{"formula": "Fe (99.0% Fe, 298 K)", "source": "measured", "resistivity [μΩ cm]": 9.7}
{"formula": "UCu5 (300 K)", "source": "measured", "resistivity [μΩ cm]": 286}
{"formula": "La1.92Ba0.08CuO4 (in the basal plane, 250 K)", "source": "measured", "resistivity [μΩ cm]": 6900}
{"formula": "Ag (electrolytic silver, 90 K)", "source": "measured", "resistivity [μΩ cm]": 0.39}